Ga3Zr is a metallic conductor, and has no band gap.

CoGa3 is a metal (E_g = 0 eV).